Reported measurements

Experiment gives K (quasi-isotropic, 298 K) a shear modulus of 0.81 GPa. Experiments find that SiO2 (α-cristobalite, isotropic average, 298 K) has a shear modulus of 39 GPa. Experiments find that Nb (polycrystal, 293 K) has a shear modulus of 38 GPa. Experiment gives Cu (fcc, minimum over crystal directions) a shear modulus of 31 GPa. Experiments find that Al (Voigt average of measured single-crystal constants, extrapolated to 0 K, 0 K) has a shear modulus of 31 GPa. Experiments find that Al (300 K) has a shear modulus of 24 GPa. Experiments find that Al67Ti25Ni8 (Pm-3m, L1_2) has a shear modulus of 78 GPa. Experiment gives Mg (hcp, minimum over crystal directions) a shear modulus of 17 GPa. Experiments find that CdS (P63mc, greenockite) has a shear modulus of 15 GPa. Experiment gives Al2O3 (isotropic average, 1800 K) a shear modulus of 128 GPa. Experiments find that Al2O3 (film, PLD coating, amorphous matrix with 2-5 nm Al2O3 nanocrystals) has a shear modulus of 76 GPa. Experiments find that Mg2SiO4 (forsterite) has a shear modulus of 82 GPa. Experiments find that Mg2SiO4 (beta) has a shear modulus of 114 GPa. Experiments find that MgO (recommended reference value G0, fully dense) has a shear modulus of 128 GPa. Experiment gives Bi12GeO20 (cubic, Hill average of single-crystal constants, adiabatic, 295 K) a shear modulus of 35 GPa. Experiment gives Al (average value, isotropic, 298 K) a shear modulus of 25 GPa.